Reported measurements

Task: give the experimental result for XeF6 (II).
Answer: density 3.7 g/cm³

Task: give the experimental result for Lu3Al5O12 (Ia-3d, garnet, Pr-doped scintillator).
Answer: density 6.7 g/cm³

Task: give the experimental result for PuS2.
Answer: density 8 g/cm³

Q: What density has been measured for CuH (P63mc, wurtzite (B4))?
A: 6.4 g/cm³.